Band gap
- CaLa2S4: 2.7 eV
- LaMg2: 0 eV
- La3SnGa5O14: 4.6 eV
- LaPO4: 8.7 eV